## Fe2O3 (maghemite, surface enthalpy)
Experimental results
mean surface energy: 0.6 J/m²

## Cu (1073 to 1173 K)
Experimental results
mean surface energy: 1.8 J/m²

## Sn (at high temperature, in vacuum or inert gas)
Experimental results
mean surface energy: 0.685 J/m²

## NaCl (powder, filed or crushed powder, probably high from defects)
Experimental results
mean surface energy: 0.276 J/m²

## BaF2 (78 K)
Experimental results
mean surface energy: 0.28 J/m²

## Al (Fm-3m, polycrystal, fcc)
Experimental results
mean surface energy: 1.085 J/m²

## W (crystal-vapor, generally at elevated temperature)
Experimental results
mean surface energy: 2.8 J/m²

## MgO (surface enthalpy)
Experimental results
mean surface energy: 1 J/m²